{"formula": "LiNbO3 (r33, unclamped, 298 K)", "source": "experimental", "Pockels coefficient [pm/V]": 32}
{"formula": "InP (at 1500 nm, r41, clamped)", "source": "experimental", "Pockels coefficient [pm/V]": -1.68}
{"formula": "LiNbO3 (largest coefficient)", "source": "experimental", "Pockels coefficient [pm/V]": 30.8}
{"formula": "LiNbO3 (at 633 nm, r22 (r222), unclamped, 0.25 mol% In-doped congruent, 298 K)", "source": "experimental", "Pockels coefficient [pm/V]": 5.5}
{"formula": "SiO2 (at 514 nm, quartz, main component)", "source": "experimental", "Pockels coefficient [pm/V]": 0.53}
{"formula": "CdS (r33)", "source": "experimental", "Pockels coefficient [pm/V]": 2.4}
{"formula": "NaNO2 (at 546 nm, r43, unclamped, X2 polar axis)", "source": "experimental", "Pockels coefficient [pm/V]": -1.9}
{"formula": "Ba0.8Na0.4Nb2O6 (at 633 nm, orthorhombic (mm2), r23, unclamped)", "source": "experimental", "Pockels coefficient [pm/V]": 13.5}
{"formula": "Sr0.75Ba0.25Nb2O6 (P4bm, tetragonal tungsten bronze, r33, bulk, approximate)", "source": "experimental", "Pockels coefficient [pm/V]": 1410}
{"formula": "ZnO (at 630 nm, r33)", "source": "experimental", "Pockels coefficient [pm/V]": 2.6}
{"formula": "LiNbO3 (at 3390 nm, trigonal, r33, clamped)", "source": "experimental", "Pockels coefficient [pm/V]": 28}
{"formula": "Sr0.75Ba0.25Nb2O6 (P4bm, tetragonal tungsten bronze, r13)", "source": "experimental", "Pockels coefficient [pm/V]": 50}